According to lab measurements, Ho (P63/mmc, hcp, for Ho-Ho) has a bond length of 3.52 Å.
In the laboratory, Al9Mn3Si (P63/mmc, β (hP26), for Si-Al) shows a bond length of 2.66 Å.